Values from experiment

composition	cohesive energy (measured) [kJ/mol]
Mo (sublimation enthalpy at 298.15 K, 298 K)	659